Measurements on AlCl3 (sublimes below melting, at about 180 C) yield a melting point of 193 °C.
Measurements on Pd (early 1900s temperature scale, before ITS-1927) yield a melting point of 1550 °C.
By experiment, one obtains for Mg3Hg (incongruent) a melting point of 509 °C.
By experiment, one obtains for TiC (fcc metal lattice, interstitial carbon) a melting point of 3200 °C.
Measurements on TiCl4 yield a melting point of -23 °C.
By experiment, one obtains for HSiF3 a melting point of -131 °C.
By experiment, one obtains for SrHfO3 (congruent, approximate) a melting point of 2730 °C.
By experiment, one obtains for Pt0.798Ir0.202 (composition converted from wt%) a melting point of 1820 °C.
Measurements on Pb2SO5 (congruent) yield a melting point of 965 °C.
Measurements on BeBr2 (under pressure, sublimes at 1 atm) yield a melting point of 490 °C.
By experiment, one obtains for Ni3Sn2 (congruent) a melting point of 1260 °C.
Measurements on KH2AsO4 yield a melting point of 288 °C.